[lab-measured] YBa5Cu6O13 (oxygen content 13-δ): unit cell = a = 3.801 Å, b = 3.891 Å, c = 22.944 Å
[lab-measured] Nb7P4 (monoclinic): unit cell = a = 14.95 Å, b = 3.44 Å, c = 13.848 Å
[lab-measured] Pb (Fm-3m, polycrystal, fcc, phase in warm-pressed Si-Pb(-Bi) compact): unit cell = a = 4.953 Å
[lab-measured] PmPO4 (monazite): unit cell = a = 6.72 Å, b = 6.89 Å, c = 6.36 Å
[lab-measured] Mg2Ce (Fd-3m, MgCu2 type): unit cell = a = 8.7 Å
[lab-measured] Na0.01WO3 (monoclinic, approximate, 298 K): unit cell = a = 7.31 Å, b = 7.48 Å, c = 3.83 Å
[lab-measured] Mo3Si (cP8): unit cell = a = 4.89 Å
[lab-measured] Sr5(PO4)3OH (apatite): unit cell = c = 7.28 Å
[lab-measured] Pb8Na2(PO4)6 (P63/m, apatite): unit cell = a = 9.734 Å
[lab-measured] LiFePO4 (olivine): unit cell = a = 4.69 Å, b = 10.33 Å, c = 6.01 Å
[lab-measured] Tl2Ba2Ca2Cu3O10 (Tl-2223, nominal formula, Tl:Ba:Ca:Cu = 0.203:0.267:0.332:0.411): unit cell = a = 3.848 Å, c = 35.684 Å
[lab-measured] Th (fcc): unit cell = a = 5.04 Å
[lab-measured] Y (Im-3m, bcc, high-temperature form, above 1495 C): unit cell = a = 4.11 Å
[lab-measured] Pb2CoTeO6 (polycrystal, monoclinic (below 125 K), 5 K): unit cell = a = 5.715 Å, b = 5.642 Å, c = 7.935 Å
[lab-measured] UO2: unit cell = a = 5.468 Å
[lab-measured] CaCO3(H2O) (monohydrocalcite): unit cell = a = 6.09 Å, c = 7.54 Å